HgS is a semiconductor whose bandgap is 2.0 eV. Hg5In2Te8 is a semiconductor whose bandgap is approximately 0.7 eV.